{"formula": "ZnSe (cubic)", "source": "measured", "zone-centre LO phonon [THz]": 7.6}
{"formula": "C (Fd-3m, diamond, TO and LO degenerate at zone centre, 300 K)", "source": "measured", "zone-centre LO phonon [THz]": 40}